Measured properties

Experiments find that W (cubic, 298 K) has a density of 19.2 g/cm³.